composition & method & linear thermal expansion coefficient [10⁻⁶/K] \\
\hline
LiSrGaF6 (P-31c, colquiriite, Cr3+-doped, along c) & experiment & 0 \\
Al2O3 (R-3c, ceramic, α (corundum), 99.5% alumina, 3.87 g/cm3, 298 to 1173 K) & experiment & 8.3 \\
MgO (substrate) & experiment & 12 \\
Th0.9Y0.1O1.95 (293 to 1173 K) & experiment & 8.35 \\
Sr0.70Sm0.30CoO3 (in air, oxygen-deficient (O3-delta), 1073 to 1273 K) & experiment & 25.9 \\
AlPO4 (low cristobalite, orthorhombic, mean below transition to cubic phase, along c) & experiment & 44.5 \\
SiC (P63mc, 6H, along a, 700 to 750 K) & experiment & 4.2 \\
Fe (bcc, 294 K) & experiment & 11.9 \\
U (orthorhombic, along a, 298 K) & experiment & 23.1 \\
Cr2N (P63/mmc, Fe2N type) & experiment & 9.36 \\
Na3Zr2Si2PO12 (NaSICON, average over axes, 298 to 973 K) & experiment & 5.22 \\
BaO (Fm-3m, B1, 293 to 1148 K) & experiment & 17.8 \\
La0.5Sr0.5MnO3 & experiment & 13.2 \\
CaAl2SiO6 (pyroxene, along a, 298 to 1473 K) & experiment & 8.8 \\
Li (150 K) & experiment & 32.5 \\
Zr (Hf content below 0.01%, in the basal plane, 673 K) & experiment & 6.489 \\
Ni (polycrystal, wrought, commercial purity 99% Ni, 294 to 589 K) & experiment & 14.4 \\
YBa2Cu4O8 (in the basal plane, 293 K) & experiment & 8 \\
La0.7Ca0.3CrO3 (ceramic, 1273 K) & experiment & 10.2 \\
Pd (Fm-3m, fcc (A1), 273 to 373 K) & experiment & 11.7 \\
RbF (Fm-3m, rock-salt) & experiment & 27 \\
SiO2 (amorphous, fused silica) & experiment & 0.58 \\
Al2O3 (800 K) & experiment & 8.62 \\
C (Fd-3m, diamond, 600 K) & experiment & 3 \\
Al2O3 (ceramic, 238 K) & experiment & 4.2 \\
Be (along c, 500 K) & experiment & 12.3 \\
Al (average) & experiment & 24.7 \\
Al2TiO5 (average of very anisotropic, microcracking material) & experiment & 2.2 \\
Al (fcc, 99.996% purity, 293 to 373 K) & experiment & 24.58 \\
Ni (film, electrodeposited) & experiment & 14.4 \\
KAlSi2O6 (keatite type, along c, 293 to 1073 K) & experiment & 1.3 \\
S (α-S) & experiment & 74.33 \\